## Si0.74C0.26 (film, intrinsic PECVD film, non-stoichiometric, some oxygen present, optical absorption)
Measured results
optical gap: 1.45 eV